Experiments find that ZnO (bulk) has an optical gap of 3.31 eV.

Experiment gives WSe2 (monolayer, exciton emission peak, direct gap, on SiO2/Si, photoluminescence) an optical gap of 1.64 eV.

Experiment gives C0.683H0.317 (amorphous, film, a-C:H, plasma deposited from n-hexane, 400 V bias) an optical gap of 1.41 eV.

Experiment gives Ta2O5 (amorphous, film, sputtered, Tauc-Lorentz gap, approximate value for all samples, spectroscopic ellipsometry) an optical gap of 4.1 eV.

Experiments find that C0.91H0.09 (amorphous, film, a-C:H, r.f. plasma from benzene, 600 V bias, sp3/sp2 0.5) has an optical gap of 1.45 eV.

Experiment gives ZnO (film, hexagonal, layer in ZnS/ZnO bilayer, optical transmission) an optical gap of 3.38 eV.

Experiment gives C0.87H0.13 (amorphous, film, a-C:H, 79% sp3, Tauc extrapolation) an optical gap of 1.5 eV.

Experiments find that BiSI (optical absorption) has an optical gap of 1.64 eV.

Experiments find that InP (film, 3.5e+19 carriers per cm³, n-type, Se-doped, Burstein-Moss shifted photoluminescence edge, photoluminescence edge, 300 K) has an optical gap of 1.56 eV.

Experiments find that Cu2ZnSn(S0.35Se0.65)4 (film, kesterite, solar cell absorber, S/(S+Se) ratio by EDS, external quantum efficiency) has an optical gap of 1.16 eV.

Experiments find that Nd0.85K0.15MnO3 (film, direct allowed transition fit, 618 nm thick film, optical transmission) has an optical gap of 1.65 eV.

Experiment gives Si0.861H0.139 (amorphous, film, a-Si:H, 13.9% H, LPCVD at 420 C, Tauc plot) an optical gap of 1.73 eV.

Experiments find that ZnO (film, Al-doped (about 2.8% Al), sputtered, substrate at room temperature) has an optical gap of 3.13 eV.

Experiment gives In2O3 (film, doped with 1 at% Eu (Eu/In), direct transition, Tauc plot) an optical gap of 4.15 eV.

Experiment gives CdGeAs2 (I-42d, chalcopyrite, direct, absorption, 300 K) an optical gap of 0.53 eV.

Experiments find that Mg0.95Co0.05TiO3 (film, RF sputtered) has an optical gap of 4.16 eV.

Experiment gives ZnO (film, Al-doped (about 2.8% Al), sputtered, substrate at 300 C) an optical gap of 3.39 eV.

Experiment gives In2Te3 (β, absorption, 354 K) an optical gap of 1.02 eV.

Experiment gives WO3 (ε, slightly reduced WO3-x, insulating phase below about 250 K) an optical gap of 3.05 eV.

Experiments find that Cu3BiS3 (direct forbidden Tauc fit, optical absorption) has an optical gap of 1.4 eV.

Experiments find that SnS (film, cubic, direct, chemical bath deposited) has an optical gap of 1.7 eV.

Experiment gives Li2.2V2O5 (film, polycrystalline, substrate at 300 C, Li-intercalated) an optical gap of 2.75 eV.

Experiment gives TiO2 (I41/amd, film, anatase) an optical gap of 3.2 eV.

Experiment gives Ca5Al2Sb6 (Pbam, Ca5Ga2As6 type, optical absorption) an optical gap of 0.65 eV.